Reported measurements

(ZrO2)0.8212(Y2O3)0.1788 (cubic, 973 K) | measured | elastic constant C11 354 GPa
Co (P63/mmc, hcp, 298 K) | measured | elastic constant C11 307 GPa
Mg1.84Fe0.15SiO4 (olivine) | measured | elastic constant C11 319 GPa
V (cubic, 100 K) | measured | elastic constant C11 231 GPa
ZnO | measured | elastic constant C11 210 GPa
KF (Fm-3m, NaCl type, 298 K) | measured | elastic constant C11 66 GPa
V (Im-3m, bcc, adiabatic, 300 K) | measured | elastic constant C11 228 GPa
GaN (hexagonal) | measured | elastic constant C11 374 GPa